{"formula": "Si (A center, As-implanted n-type, for vacancy-oxygen pair)", "source": "experimental", "defect level below the conduction band [eV]": 0.19}
{"formula": "Si (double donor, first level, interstitial Mg, for Mg)", "source": "experimental", "defect level below the conduction band [eV]": 0.11}
{"formula": "Ge (donor, substitutional, ionization energy, for As)", "source": "experimental", "defect level below the conduction band [eV]": 0.013}
{"formula": "GaAs (single donor, interstitial, for Cu)", "source": "experimental", "defect level below the conduction band [eV]": 0.07}
{"formula": "GaN (acceptor, Mn 3+/2+, n-type, lattice relaxation included, Burstein-Moss corrected, for Mn)", "source": "experimental", "defect level below the conduction band [eV]": 1.7}
{"formula": "Ge (double donor, negative-U 0/++ occupancy level E(2,0), per electron, for oxygen-related thermal donor TD-2)", "source": "experimental", "defect level below the conduction band [eV]": 0.19}
{"formula": "Si (acceptor, -/0, substitutional, for Pt)", "source": "experimental", "defect level below the conduction band [eV]": 0.23}
{"formula": "Si (acceptor, VO(-/0), alpha-irradiated n-type, for vacancy-oxygen pair)", "source": "experimental", "defect level below the conduction band [eV]": 0.163}
{"formula": "GaAs (electron-irradiated, level depends on charge state, tentative defect assignment, for mixed divacancy (Ga vacancy + As vacancy))", "source": "experimental", "defect level below the conduction band [eV]": 0.52}
{"formula": "Si (double acceptor, substitutional Ni, activation energy, for Ni)", "source": "experimental", "defect level below the conduction band [eV]": 0.08}
{"formula": "Ge (donor, thermal ionization energy, for P)", "source": "experimental", "defect level below the conduction band [eV]": 0.012}
{"formula": "Si (donor, for As)", "source": "experimental", "defect level below the conduction band [eV]": 0.053}